Laboratory data

Experiments find that Si3N4 (ceramic, typical engineering ceramic, sintering aids likely) has a Young's modulus of 300 GPa. Experiments find that Al (polycrystal, cast block, average over directions) has a Young's modulus of 64.3 GPa. Experiment gives BaTiO3 (ceramic, approximate, about 99% dense, 298 K) a Young's modulus of 100 GPa. Experiments find that Al has a Young's modulus of 67.67 GPa. Experiments find that SiC (ceramic, α, pressureless-sintered, 298 K) has a Young's modulus of 410 GPa. Experiment gives CaCO3 (calcite, isotropic mean value for mineral) a Young's modulus of 81 GPa. Experiment gives Mg (P63/mmc, polycrystal, hcp, static) a Young's modulus of 45 GPa. Experiments find that W (1273 K) has a Young's modulus of 362.85 GPa. Experiments find that C (graphene, bilayer graphene, in the basal plane) has a Young's modulus of 1040 GPa. Experiments find that Be (polycrystal, extruded) has a Young's modulus of 304 GPa. Experiments find that P (black phosphorus, few-layer, along armchair) has a Young's modulus of 27.2 GPa. Experiments find that Mo (bcc) has a Young's modulus of 324 GPa. Experiment gives Mo0.682Re0.318 (polycrystal, bcc, vacuum melted, as wrought, 293 K) a Young's modulus of 357 GPa. Experiment gives SiC (ceramic, hot-pressed, 773 K) a Young's modulus of 400 GPa. Experiments find that Cd (polycrystal, hexagonal) has a Young's modulus of 59.9 GPa. Experiments find that C (amorphous, film, diamond-like carbon, hydrogen-free, deposited at 1e-5 Pa) has a Young's modulus of 650 GPa. Experiment gives BeO (ceramic, α, hexagonal, about 99% pure) a Young's modulus of 386 GPa. Experiment gives SiC (polycrystal, CVD, 293 K) a Young's modulus of 430 GPa. Experiment gives Cu0.805Zn0.195 (polycrystal, 80 Cu, 20 Zn by weight, grain size 0.050 mm) a Young's modulus of 117 GPa. Experiment gives Fe80Si10B10 (amorphous, metallic glass) a Young's modulus of 158 GPa. Experiment gives Pd81Si19 (amorphous) a Young's modulus of 94.5 GPa. Experiments find that Sb (polycrystal, annealed, commercial purity) has a Young's modulus of 75.842 GPa. Experiments find that Mg (polycrystal, as-extruded, textured, shear polarised along extrusion direction, 298 K) has a Young's modulus of 43.38 GPa. Experiments find that Cu9Al4 (γ) has a Young's modulus of 186.8 GPa. Experiment gives Al2O3 (sapphire, (10-10) cleavage) a Young's modulus of 400 GPa. Experiment gives Si (film, undoped LPCVD polysilicon, 50 nm peak indentation depth) a Young's modulus of 167 GPa. Experiments find that Mn has a Young's modulus of 187 GPa. Experiments find that Al (polycrystal, nanocrystalline, 250 nm grains, 98% dense, 2 wt% O, 298 K) has a Young's modulus of 68 GPa. Experiment gives AlAs a Young's modulus of 108 GPa. Experiments find that Al2O3 (ceramic, 99.9% pure commercial sintered alumina, manufacturer's value) has a Young's modulus of 393 GPa. Experiment gives ZrC (ceramic, typical value) a Young's modulus of 400 GPa. Experiments find that CrSi has a Young's modulus of 269.78 GPa.